- Ge (infrared optical material): refractive index (measured) 4.1
- MgCO3(H2O)3 (at 589 nm, nesquehonite, single listed value): refractive index (measured) 1.5
- Al2SiO5 (P-1, at 589 nm, kyanite, greatest principal value): refractive index (measured) 1.7
- Pt (at 640 nm): refractive index (measured) 2
- Mg2SiO4 (at 589 nm, β, grown with 5% brucite mineralizer, greatest principal value): refractive index (measured) 1.7
- PbCO3 (at 687 nm, cerussite, least principal value): refractive index (measured) 1.8
- PbS2O6(H2O)4 (at 589 nm, in the basal plane): refractive index (measured) 1.6
- ZnSe (at 2000 nm): refractive index (measured) 2.5
- Ca3ZrSi2O9 (P21/c, at 589 nm, baghdadite, natural, about 11% Ti on Zr site, middle principal value): refractive index (measured) 1.7
- Al2O3 (R-3c, corundum, ruby (Cr-doped) gemstone): refractive index (measured) 1.8
- BaSO4 (powder, barite, pigment average, visible): refractive index (measured) 1.6
- BeO (at 589 nm, bromellite (β, hexagonal), in the basal plane): refractive index (measured) 1.7
- Ca5(PO4)3Cl (P21/c, at 589 nm, chlorapatite, monoclinic, least principal value): refractive index (measured) 1.7
- TiSi2 (at 619.9 nm, C54, along a): refractive index (measured) 2.6
- TiSe2: refractive index (measured) 5.9
- NH4In(SO4)2(H2O)12 (at 486.1 nm, alum): refractive index (measured) 1.5